Laboratory data

As measured, MgSiO3 (Pnma, perovskite, isothermal, K0' = 4, 298 K) is found to have a bulk modulus of 254 GPa.

As measured, Pd (Fm-3m, fcc, derived from single-crystal elastic constants, 298 K) is found to have a bulk modulus of 193.1 GPa.

Zr was studied experimentally, and its bulk modulus equals 91.1 GPa.

As measured, AlN (hexagonal) is found to have a bulk modulus of 207.9 GPa.

NaCl (from single-crystal elastic constants, 310 K) was studied experimentally, and its bulk modulus equals 25.2 GPa.

NaAlSi2O6 (jadeite, isothermal, K'=4 fixed, 300 K) was studied experimentally, and its bulk modulus equals 129.2 GPa.

As measured, WC is found to have a bulk modulus of 384 GPa.

As measured, MgO (Fm-3m, rock salt, isothermal, from single-crystal elastic constants, 300 K) is found to have a bulk modulus of 159.9 GPa.